Measured properties

## AlAs
Measured results
zone-centre LO phonon: 49.78 meV

## CdTe (zincblende, 4 K)
Measured results
zone-centre LO phonon: 21.2 meV

## CdTe (bulk)
Measured results
zone-centre LO phonon: 21.1 meV

## Ga0.7In0.3As (film, GaAs-like mode, 300 K)
Measured results
zone-centre LO phonon: 34.9 meV

## GaN (F-43m, zinc blende, 300 K)
Measured results
zone-centre LO phonon: 92.1 meV

## GaP (F-43m, zincblende, 300 K)
Measured results
zone-centre LO phonon: 50.6 meV

## ZnTe (F-43m, zincblende, 4 K)
Measured results
zone-centre LO phonon: 25.5 meV

## Ga0.27In0.73P0.40As0.60 (F-43m, zincblende, LO1, upper of two LO modes)
Measured results
zone-centre LO phonon: 41 meV

## GaP (15 K)
Measured results
zone-centre LO phonon: 50.1 meV

## InAs (zincblende, 300 K)
Measured results
zone-centre LO phonon: 29.6 meV

## Ga0.79Al0.21As (GaAs-like mode, 300 K)
Measured results
zone-centre LO phonon: 36.02 meV

## GaAs
Measured results
zone-centre LO phonon: 37 meV

## AgBr
Measured results
zone-centre LO phonon: 17 meV

## AgBr
Measured results
zone-centre LO phonon: 17.3 meV

## CdTe
Measured results
zone-centre LO phonon: 21.3 meV

## SnTe (Fm-3m, rock salt, 300 K)
Measured results
zone-centre LO phonon: 17 meV

## ZnSe
Measured results
zone-centre LO phonon: 32 meV

## ZnSe (wurtzite, 4 K)
Measured results
zone-centre LO phonon: 31.8 meV

## AlAs
Measured results
zone-centre LO phonon: 49.5 meV

## PbTe (Fm-3m, rock salt, 298 K)
Measured results
zone-centre LO phonon: 14 meV